Reported measurements

Ni (bulk) was studied experimentally, and its resistivity equals 6.9 μΩ cm. Os (in the basal plane, 1600 K) was studied experimentally, and its resistivity equals 65.8 μΩ cm. Pt (polycrystal, melted, annealed, 298 K) was studied experimentally, and its resistivity equals 10.6 μΩ cm. As measured, Au (fcc, 293 K) is found to have a resistivity of 2.4 μΩ cm. VC0.83 (porous sample, corrected for porosity, 77 K) was studied experimentally, and its resistivity equals 15.2 μΩ cm. C (graphite, conductivity, intrinsic, in the basal plane, 298 K) was studied experimentally, and its resistivity equals 38.5 μΩ cm. As measured, Ag0.247Pd0.753 (100 K) is found to have a resistivity of 32.4 μΩ cm. As measured, Pt (99.9% pure, annealed, residual resistivity ratio 34, 500 K) is found to have a resistivity of 18.9 μΩ cm. Sm (293 K) was studied experimentally, and its resistivity equals 86 μΩ cm. As measured, Tb (hexagonal, 298 K) is found to have a resistivity of 114.5 μΩ cm. As measured, KC36 (stage 3, conductivity, intercalated graphite, in the basal plane) is found to have a resistivity of 4.76 μΩ cm. W (α) was studied experimentally, and its resistivity equals 5.52 μΩ cm. Cu0.805Zn0.195 (α (fcc), 80-20 brass by weight, annealed, 293 K) was studied experimentally, and its resistivity equals 5.4 μΩ cm. Pt0.95Ir0.05 (293 K) was studied experimentally, and its resistivity equals 19 μΩ cm. As measured, TiB2 (probably sintered sample, 298 K) is found to have a resistivity of 14.4 μΩ cm. TaC (cubic) was studied experimentally, and its resistivity equals 30 μΩ cm.